Researchers measured Co (Fm-3m, fcc, K1, 1223 K) and found that its magnetic anisotropy constant is -0.0009 MJ/m³.
When Fe16N2 (α'', bulk material, approximate) is measured, the magnetic anisotropy constant is 1 MJ/m³.
When MnBi (K1) is measured, the magnetic anisotropy constant is 1.2 MJ/m³.
Researchers measured YCo11Ti (I4/mmm, ThMn12 type) and found that its magnetic anisotropy constant is -0.47 MJ/m³.
Researchers measured Ni (fcc) and found that its magnetic anisotropy constant is -0.0055 MJ/m³.
Researchers measured YFeO3 (uniaxial constant Ku) and found that its magnetic anisotropy constant is 0.043 MJ/m³.
Researchers measured FePt (P4/mmm, L1_0, K1, 298 K) and found that its magnetic anisotropy constant is 5 MJ/m³.
When Fe16N2 (film, 298 K) is measured, the magnetic anisotropy constant is 1.6 MJ/m³.
When Fe3Sn (powder, magnitude only; easy-plane anisotropy, oriented powder) is measured, the magnetic anisotropy constant is 1.8 MJ/m³.
When Fe0.25Co0.25Ni0.5 (473 K) is measured, the magnetic anisotropy constant is 0.0004 MJ/m³.
When Fe2.4Ti0.6O4 (titanomagnetite) is measured, the magnetic anisotropy constant is 0.002 MJ/m³.
Researchers measured Ni0.7885Fe0.1993Mo0.0122 (K1, annealed, 298 K) and found that its magnetic anisotropy constant is -0.00033 MJ/m³.
Researchers measured CrO2 (P42/mnm, rutile, 298 K) and found that its magnetic anisotropy constant is 0.025 MJ/m³.
Researchers measured Li0.5Fe2.5O4 and found that its magnetic anisotropy constant is -0.0083 MJ/m³.
Researchers measured Fe0.940Si0.060 (K1, 298 K) and found that its magnetic anisotropy constant is 0.036 MJ/m³.
Researchers measured Co (300 K) and found that its magnetic anisotropy constant is 0.45 MJ/m³.
When FePt3 (film, chemically disordered, uniaxial Ku, disordered by ion irradiation) is measured, the magnetic anisotropy constant is 0.006 MJ/m³.
When Fe (673 K) is measured, the magnetic anisotropy constant is 0.012 MJ/m³.
Researchers measured Fe (Im-3m, powder, bcc, K1, typical recording particles) and found that its magnetic anisotropy constant is 0.044 MJ/m³.
When Co (hcp, K1, 4.2 K) is measured, the magnetic anisotropy constant is 0.77 MJ/m³.
Researchers measured MnAl (L1_0, uniaxial constant Ku, 298 K) and found that its magnetic anisotropy constant is 1.7 MJ/m³.
Researchers measured Y2Fe17 and found that its magnetic anisotropy constant is -0.4 MJ/m³.
Researchers measured Co0.2Ni0.8 (nominal composition, 298 K) and found that its magnetic anisotropy constant is -0.0004 MJ/m³.
Researchers measured La0.7Sr0.3MnO3 (uniaxial K sin^2(theta), theta from [001]) and found that its magnetic anisotropy constant is 0.0018 MJ/m³.
When GdCo4 (amorphous, film, uniaxial Ku, annealed) is measured, the magnetic anisotropy constant is 0.017 MJ/m³.
When NiFe2O4 (K1, typical value) is measured, the magnetic anisotropy constant is -0.007 MJ/m³.
When MnBi (P63/mmc, NiAs type) is measured, the magnetic anisotropy constant is 0.9 MJ/m³.
Researchers measured FePt (P4/mmm, film, L10, uniaxial Ku, easy axis out of plane, 40 nm epitaxial film, 298 K) and found that its magnetic anisotropy constant is 5 MJ/m³.
Researchers measured Fe0.15Co0.25Ni0.60 (Fm-3m, fcc, K1; alloy percentages not stated as at.% or wt.%, 474 K) and found that its magnetic anisotropy constant is -0.001 MJ/m³.
Researchers measured MgFe2O4 (spinel, 298 K) and found that its magnetic anisotropy constant is -0.003 MJ/m³.
When Ga0.89Fe1.11O3 (orthorhombic, K1 in the b-c plane, along b-c plane, 4.2 K) is measured, the magnetic anisotropy constant is 0.56 MJ/m³.
Researchers measured Mn2Ga (I4/mmm, film, D0_22, uniaxial Ku, on MgO (001), grown at 500 C, 300 K) and found that its magnetic anisotropy constant is 1.1 MJ/m³.